Experimental results

| composition | Curie temperature [°C], lab-measured |
|---|---|
| Ni0.776Fe0.224 | 600 |
| Ni0.9883Mn0.0117 (polycrystal) | 338 |
| Fe0.65Ni0.35 (36 wt% Ni) | 230 |
| Mn0.35Ni0.20Al0.45 (Pm-3m, kappa phase (CsCl type)) | 205 |
| Fe (Im-3m, bcc) | 780 |
| BaFe12O19 | 435 |
| MgFe2O4 (spinel, quenched from 900 C, partly disordered cations) | 300 |
| Fe (melted in hydrogen atmosphere) | 774 |
| Ni0.6Fe2.4O4 (spinel) | 580 |
| Li0.5Fe2Cr0.5O4 (spinel) | 500 |
| Ni (bulk, approximate) | 358 |
| CoFeNi (Fm-3m, polycrystal, fcc) | 705 |
| Y3Fe5O12 (Ia-3d, garnet) | 275 |
| Fe2O3 (Fd-3m, γ (spinel)) | 575 |
| BaMn2Fe16O27 (W-type hexagonal ferrite) | 415 |
| Mn0.35Co0.20Al0.45 (Pm-3m, kappa phase (CsCl type)) | 161 |
| Fe0.9625Sn0.0375 (bcc) | 769.4 |
| CuFe2O4 | 490 |
| NiFe0.905Ga0.337Al0.758O4 (Fd-3m, spinel) | 150 |
| Mn28Zn19Fe106O206 (ceramic, hot-pressed) | 150 |
| Ba0.5Sr0.5Fe10.8Zn0.6Ti0.6O19 (powder, magnetoplumbite, little secondary phase present) | 340 |
| Fe7Se8 (B8_1 type with ordered vacancies) | 170 |
| Co | 1122 |
| YFeO3 (perovskite, parasitic (weak) ferromagnetism) | 375 |
| Mn0.30Co0.20Al0.50 (Pm-3m, kappa phase (CsCl type)) | 110 |
| CoFe2O4 (polycrystal) | 515 |
| Fe0.71Ni0.29 (polycrystal, approximate) | 60 |
| MgGa0.4Fe1.6O4 (Fd-3m, polycrystal, spinel, slowly cooled) | 246 |
| MgFe2O4 (Fd-3m, ceramic, spinel, slowly cooled at 10 C/h) | 375 |
| Ni0.932Co0.068Mn0.02Fe1.9O4 (polycrystal) | 585 |
| Ni50.7Mn27.8Ga21.6 | 101 |
| CaFe4O7 (ceramic, 0.2 mol% Y2O3 added) | 110 |